Reported measurements

When NbCl5 (monoclinic) is measured, the density is 2.75 g/cm³.
When La2(SO4)3(H2O)9 (hexagonal) is measured, the density is 2.821 g/cm³.
Researchers measured U (orthorhombic) and found that its density is 19.07 g/cm³.
Researchers measured MgO (periclase, synthetic) and found that its density is 3.59 g/cm³.
When Co3N is measured, the density is 7.884 g/cm³.
Researchers measured Al2O3 (α, commercial continuous fibre, 125 um diameter) and found that its density is 3.98 g/cm³.
Researchers measured FeCO3 and found that its density is 3.944 g/cm³.
Researchers measured In(OH)SO4(H2O)2 (P21/m) and found that its density is 3.03 g/cm³.
Researchers measured LiNaZrSi6O15 (zektzerite, natural crystal with some Ti and Hf) and found that its density is 2.79 g/cm³.
When K2Hg3Se4 (orthorhombic, 153 K) is measured, the density is 6.42 g/cm³.
When Fe0.92O (wustite) is measured, the density is 5.624 g/cm³.
When NpBr3 (orthorhombic) is measured, the density is 6.62 g/cm³.